Experimental results

| compound | monoclinic angle β [°], experimental |
|---|---|
| K5W4O8(H2BO4)(HPO4)2(PO4)2(H2O)0.5 (monoclinic) | 99.98 |
| Na2SnSe3 (monoclinic) | 112.6 |